[experimental] Ag11Hg2 (I-43m, at 546 nm, eugenite): reflectance = 80.1 %
[experimental] GaP (at 26600 nm, reststrahlen peak maximum, 298 K): reflectance = 94 %
[experimental] BN (F-43m, at 14286 nm, zincblende): reflectance = 25 %
[experimental] Cu6As (P63/mmc, at 400 nm, algodonite): reflectance = 54.2 %